Values from experiment

- RbCl (NaCl structure, from pressure derivatives of single-crystal elastic constants): pressure derivative of the bulk modulus (experimental) 5.48
- Cu (isentropic, ambient conditions): pressure derivative of the bulk modulus (experimental) 5.25
- PbF2 (cubic, adiabatic, 296 K): pressure derivative of the bulk modulus (experimental) 7.13
- Sr: pressure derivative of the bulk modulus (experimental) 2.9